compound & method & Debye temperature [K] \\
\hline
Pt & experiment & 238 \\
Na (fitted near half the Debye temperature, calorimetric) & experiment & 160 \\
Ni (average over temperature range, calorimetric) & experiment & 456 \\
C (Fd-3m, diamond, extrapolated to 0 K, calorimetric) & experiment & 2219 \\
SrO (Fm-3m, rock salt, Hill average of single-crystal elastic constants, elastic, 298 K) & experiment & 438.1 \\
Mg2Ge & experiment & 488 \\
LaPt2 & experiment & 236 \\
W (298 K) & experiment & 312 \\
Au (elastic) & experiment & 160 \\
C8K (graphite intercalation compound, calorimetric) & experiment & 393.5 \\
BaFe2S3 (powder, from Debye-model fit to temperature dependence of 57Fe centre shift) & experiment & 320 \\
Al (extrapolated to 0 K, calorimetric, 0 K) & experiment & 408 \\
CoO (elastic, 298 K) & experiment & 517 \\
MgAl2O4 & experiment & 950 \\
Ba8Pd3.3Ge42.5 (calorimetric) & experiment & 260 \\
KCl (from low-temperature specific heat, calorimetric) & experiment & 235 \\
V (resistivity) & experiment & 300 \\
Sn (low-temperature limit, calorimetric) & experiment & 195 \\
Cr (bulk value, listed beside LEED surface values) & experiment & 600 \\
RbI & experiment & 103 \\
Ti & experiment & 430 \\
As (for T near half the Debye temperature, calorimetric) & experiment & 275 \\
MgO & experiment & 940 \\
Ag (chosen to fit specific heat at 100-300 K, calorimetric, 100 to 300 K) & experiment & 220 \\